AgInSe2 (ne > no) by measurement -> birefringence 0.003
CaMg(CO3)2 (at 589 nm, dolomite) by measurement -> birefringence 0.185
K2Fe(SO4)2(H2O)6 (at 589 nm, monoclinic Tutton's salt) by measurement -> birefringence 0.021
Al2SiO5 (at 589 nm, kyanite) by measurement -> birefringence 0.019
CaWO4 (I41/a, at 589 nm, scheelite) by measurement -> birefringence 0.014
NaAlSiO4 (at 589 nm, carnegieite) by measurement -> birefringence 0.004
Ca5(BO3)3F (at 589 nm) by measurement -> birefringence 0.053
ZrSiO4 (at 589 nm, zircon) by measurement -> birefringence 0.058
KAl3Si3O10(OH)2 (muscovite) by measurement -> birefringence 0.039
Pb2CO3Cl2 (at 589 nm, phosgenite) by measurement -> birefringence 0.026
LiNbO3 (stoichiometric composition) by measurement -> birefringence 0.105
LiTaO3 (stoichiometric composition) by measurement -> birefringence 0.002